Measured properties

Q: What linear thermal expansion coefficient has been measured for TiO (Fm-3m, cubic NaCl type)?
A: 7.6 10⁻⁶/K.

Q: What linear thermal expansion coefficient has been measured for Co (mean coefficient, 1023 K)?
A: 16.8 10⁻⁶/K.

Q: What linear thermal expansion coefficient has been measured for MgO (Fm-3m, periclase, 293 to 1773 K)?
A: 15 10⁻⁶/K.

Task: give the experimental result for Mg (along c, 293 K).
Answer: linear thermal expansion coefficient 26 10⁻⁶/K

Q: What linear thermal expansion coefficient has been measured for BeAl2O4?
A: 6.5 10⁻⁶/K.

Q: What linear thermal expansion coefficient has been measured for ZrSiO4 (I41/amd, zircon, linear regression of lattice parameter, relative to 0 C, along c, 293 to 1773 K)?
A: 6.65 10⁻⁶/K.

Q: What linear thermal expansion coefficient has been measured for TaC (293 to 1273 K)?
A: 6.64 10⁻⁶/K.

Task: give the experimental result for HgI2 (along c).
Answer: linear thermal expansion coefficient 54 10⁻⁶/K